{"formula": "BaTiO3 (approximate typical value)", "source": "measured", "piezoelectric coefficient d33 [pC/N]": 190}